Measured properties

As measured, Pd ((111) face, metal-H bond energy, per H atom relative to free atom, for H) is found to have a heat of adsorption of 2.7 eV.
Mo (polycrystal, mean desorption energy, neutrals and ions averaged, for Rb) was studied experimentally, and its heat of adsorption equals 2.31 eV.
As measured, Ag ((110) face, coverage 0.004, first-order desorption with assumed prefactor 1e13 /s, for Cs) is found to have a heat of adsorption of 2.4 eV.
Si (approximate, chemisorbed oxygen, for O2) was studied experimentally, and its heat of adsorption equals 9.5 eV.
Cr2O3 (initial heat, reversible chemisorption at liquid air temperature, for H2) was studied experimentally, and its heat of adsorption equals 0.22 eV.
Mo (polycrystal, mean desorption energy, neutrals and ions averaged, for F) was studied experimentally, and its heat of adsorption equals 4.63 eV.
Al2O3 (sapphire, adatom binding energy on polished sapphire plates, for Na) was studied experimentally, and its heat of adsorption equals 0.7 eV.
As measured, GaAs (desorption energy, for As4) is found to have a heat of adsorption of 0.58 eV.